Measured properties

PbTiO3 (tetragonal perovskite, along a) by measurement -> linear thermal expansion coefficient 16 10⁻⁶/K
NaBr (Fm-3m, NaCl type) by measurement -> linear thermal expansion coefficient 43 10⁻⁶/K
La0.8Sr0.2Co0.2Fe0.8O3 (perovskite, oxygen-deficient (3-delta), includes chemical expansion, 303 to 1273 K) by measurement -> linear thermal expansion coefficient 14 10⁻⁶/K
SiO2 (amorphous, fused silica, Corning 7940, 173 to 473 K) by measurement -> linear thermal expansion coefficient 0.48 10⁻⁶/K
Nb (135.7 K) by measurement -> linear thermal expansion coefficient 5.8 10⁻⁶/K
Co (in the basal plane, 306 to 373 K) by measurement -> linear thermal expansion coefficient 13 10⁻⁶/K
BaSO4 (barite, along c, 298 to 1158 K) by measurement -> linear thermal expansion coefficient 17 10⁻⁶/K
C (graphite, along a, 100 K) by measurement -> linear thermal expansion coefficient -0.4 10⁻⁶/K